Experimental results

formula, source, diffusion coefficient [cm²/s]
"Al (interdiffusion from Al-Mg eutectic, for Mg, 713 K)", experimental, 3.3e-10